## ZnFe2O4 (Fd-3m, franklinite, orange light, polished section, natural mineral)
Experimental results
reflectance: 14.5 %

## AgPb4Sb4S10 (at 580 nm, zoubekite, R1, anisotropic section)
Experimental results
reflectance: 36.9 %

## Cu (film, at 3000 nm, evaporated film)
Experimental results
reflectance: 98.6 %

## Fe (at 413 nm)
Experimental results
reflectance: 58.3 %

## VS4 (C2/c, at 640 nm, patronite, R1, minimum of anisotropic section)
Experimental results
reflectance: 18.8 %

## Cu (film, at 650 nm, fresh vacuum-deposited surface)
Experimental results
reflectance: 96.6 %

## AgFe2S3 (Cmce, at 640 nm, sternbergite, R2, higher reflectance of anisotropic section)
Experimental results
reflectance: 38.4 %

## Pd (at 2000 nm)
Experimental results
reflectance: 81 %

## Pb2Ag3Sb3S8 (P21/c, at 640 nm, diaphorite, R2, polished section of natural mineral)
Experimental results
reflectance: 38.6 %

## GaSb (at 206.6 nm, calculated from measured dielectric function)
Experimental results
reflectance: 61 %

## Pb9As4S15 (R3m, at 640 nm, gratonite, R2, polished section)
Experimental results
reflectance: 34.2 %

## Au (at 700 nm, polished surface, 293 K)
Experimental results
reflectance: 92.5 %

## W (at 248 nm, mainly polished surfaces, 298 K)
Experimental results
reflectance: 51 %

## Al (at 600 nm, 25 deg incidence, bright metal surface, 298 K)
Experimental results
reflectance: 89 %

## CuFe2S3 (at 600 nm, cubanite, minimum)
Experimental results
reflectance: 39 %

## PtSb0.73Bi0.27 (at 580 nm, stumpflite, R1, polished section)
Experimental results
reflectance: 61.2 %